According to lab measurements, MnO (polycrystal, cubic, 293 K) has a shear modulus of 66 GPa. In the laboratory, Na1.87Mg1.18Si4.94O12 (garnet, 298 K) shows a shear modulus of 115 GPa.